Laboratory data

formula & method & unit cell \\
\hline
CsAl(NH2)4 (tetragonal) & experiment & a = 7.57 Å, c = 5.36 Å \\
CaMg2Al(SiAl3O10)(OH)2 (clintonite) & experiment & a = 5.204 Å, b = 9.026 Å, c = 9.812 Å \\
K2ThF6 (Fm-3m, α, cubic) & experiment & a = 5.994 Å \\
HIO3 & experiment & a = 5.855 Å, b = 7.715 Å, c = 5.52 Å \\
CaTi2O4 (powder) & experiment & a = 9.744 Å, b = 9.989 Å, c = 3.149 Å \\
Al42Cu68Y10 ((Al0.42Cu0.58)11Tb type) & experiment & a = 14.275 Å, b = 14.859 Å, c = 6.565 Å \\
Au61.2Sn23.9Dy15.2 (1/1 approximant, Tsai-type) & experiment & a = 14.9 Å \\
CdS (F-43m, film, cubic (zincblende), chemical bath deposited on glass, annealed in H2 at 250 C) & experiment & a = 5.803 Å \\
Er (P63/mmc, α, hcp) & experiment & a = 3.559 Å, c = 5.587 Å \\
Mg17Ce2 (P63/mmc, Ni17Th2 type) & experiment & a = 10.35 Å, c = 10.26 Å \\
Na3NbO4 (cubic, disordered cations) & experiment & a = 4.606 Å \\
U0.12Pu0.88Sn3 & experiment & a = 4.629 Å \\
SrNH (Fm-3m, rock salt) & experiment & a = 5.46 Å \\
InPb(PO4)(PO3(OH)) (monoclinic) & experiment & a = 9.666 Å, b = 6.66 Å, c = 10.73 Å \\
CoRh2Se4 (monoclinic, 298 K) & experiment & a = 6.269 Å, b = 3.644 Å \\
Cr2O3 (R-3c, corundum, 298 K) & experiment & a = 4.959 Å \\
TbCu4Ag (F-43m, powder, AuBe5 type) & experiment & a = 7.148 Å \\
GaN & experiment & a = 3.19 Å, c = 5.19 Å \\
CeS2 (LaS2 type, cubic) & experiment & a = 8.12 Å \\
Al23CuFe4 (orthorhombic) & experiment & b = 6.441 Å, c = 8.778 Å \\
Nb3Co3C (Fd-3m, eta (filled Ti2Ni type)) & experiment & a = 11.633 Å \\
FeSi2 (ζ, tP3) & experiment & a = 2.69 Å \\
Th3Sb4 (I-43d, Th3P4 type) & experiment & a = 9.37 Å \\
LiTiO2 (LiFeO2 type (NaCl superstructure or random)) & experiment & a = 4.14 Å \\
Sr8Al9Ga7Si30 (I-43m, powder, type VIII clathrate, 298 K) & experiment & a = 10.442 Å \\
Ar (β, hP2, below 83.8 K) & experiment & a = 3.76 Å, c = 6.141 Å \\
Sc2.28Mn0.72B6 (298 K) & experiment & a = 8.781 Å, b = 11.064 Å, c = 3.367 Å \\
V48Fe12Ti15Cr25 (Im-3m, bcc) & experiment & a = 2.967 Å \\
ZrMn2 (P63/mmc, C14) & experiment & a = 5.016 Å \\
Mg2Si (Fm-3m, β (antifluorite), precipitate in Al alloy matrix) & experiment & a = 6.35 Å \\
TiAl (P4/mmm, γ, L1_0, at 50 at.% Al) & experiment & a = 3.997 Å \\
NaCu4Sb2 (R-3m, CaCu4P2 type) & experiment & a = 4.262 Å, c = 25.413 Å \\